Reported measurements

[experimental] Ge (n-type, with W): Schottky barrier for electrons = 0.37 eV
[experimental] Si ((111) face, n-type, epitaxial type A, 7-fold interface, with NiSi2): Schottky barrier for electrons = 0.65 eV